AgI (at 589 nm, iodyrite, in the basal plane) was studied experimentally, and its refractive index equals 2.21.
As measured, Ca(UO2)4(PO4)2(OH)4(H2O)6 (at 589 nm, greatest principal value) is found to have a refractive index of 1.699.
As measured, ZnTe (at 3410 nm, cubic, point group -43m) is found to have a refractive index of 2.7.
As measured, Hg2Cl2 (at 590 nm, calomel, in the basal plane) is found to have a refractive index of 1.973.